Measurements on Tl2Ba2Ca3Cu4O12 yield a superconducting temperature of 115 K.

Measurements on La1.85Sr0.15CuO4 (approximate value) yield a superconducting temperature of 37 K.

Measurements on Au2Bi (Fd-3m, C15 (Cu2Mg type)) yield a superconducting temperature of 1.8 K.

By experiment, one obtains for Be (hexagonal) a superconducting temperature of 0.023 K.

By experiment, one obtains for YBa2Cu3O7 (film, zero resistance, as-deposited at 600 C on MgO (100)) a superconducting temperature of 93 K.

Measurements on TiN (film, stoichiometric sputtered film) yield a superconducting temperature of 4.6 K.

By experiment, one obtains for Zn (zero-disorder value) a superconducting temperature of 0.85 K.

By experiment, one obtains for Ta10Mo30Cr5Re35Ru20 (P42/mnm, σ) a superconducting temperature of 4.8 K.

By experiment, one obtains for Bi2Sr2Ca2Cu3O10 (Bi-2223) a superconducting temperature of 106 K.

By experiment, one obtains for HgBa2Ca2Cu3O8 (approximate value) a superconducting temperature of 130 K.

By experiment, one obtains for LaAg a superconducting temperature of 1.1 K.

Measurements on YBa2Cu3O6.93 yield a superconducting temperature of 92 K.

By experiment, one obtains for Nb10Mo35Ru35Rh10Pd10 (P63/mmc, hcp-related, multisite) a superconducting temperature of 5.6 K.

Measurements on V3Ga yield a superconducting temperature of 16 K.

Measurements on YBa2Cu3O7 (oxygen-deficient perovskite (123), well-synthesized, oxygen deficiency near zero) yield a superconducting temperature of 92 K.

By experiment, one obtains for NbC0.881 a superconducting temperature of 4.2 K.